Band gap
- LuVO4: 3.8 eV
- Mg0.27Zn0.73O: 3.92 eV